Values from experiment

| compound | density [g/cm³], experimental |
|---|---|
| Fe7Si8O22(OH)2 (grunerite, 298 K) | 3.597 |
| NaAl3(PO4)2(OH)4 (brazilianite, given as specific gravity, natural mineral) | 2.98 |
| SiO2 (amorphous, film, deposited from SiCl2H2 + N2O at 900 C, contains some Cl) | 2.2 |
| Mg3N2 (cubic, theoretical (X-ray) density) | 2.71 |
| Na7.23Ag0.77Ge4Se10 (monoclinic, X-ray density) | 4.016 |
| Cs4Sn5S12(H2O)2 (orthorhombic, directly measured density) | 3.38 |
| PbClF (tetragonal, 298 K) | 7.05 |
| FeO(OH) | 4.28 |
| MnO2 (synthetic) | 5.03 |
| ZnAl2S4 (Fd-3m, spinel) | 3.3 |
| WO2 (P21/c, MoO2 type, monoclinic) | 10.82 |
| Ge | 5.291 |